Measured properties

Measurements on LiCl (Fm-3m, rocksalt, 293 K) yield a bulk modulus of 29.8 GPa.

By experiment, one obtains for RbI (Fm-3m, rocksalt, isothermal, from compiled elastic constants, 298 K) a bulk modulus of 10.48 GPa.

By experiment, one obtains for Al (typical value) a bulk modulus of 70 GPa.

Measurements on Tl (isothermal) yield a bulk modulus of 36.6 GPa.

Measurements on YbBa2Cu3O7 (powder, oxygen content 7-δ) yield a bulk modulus of 155 GPa.

By experiment, one obtains for CsBr (from single-crystal elastic constants, 260 K) a bulk modulus of 15.9 GPa.

By experiment, one obtains for NbBe12 (I4/mmm, D2b) a bulk modulus of 177 GPa.

Measurements on C60 (pristine fullerite) yield a bulk modulus of 10.8 GPa.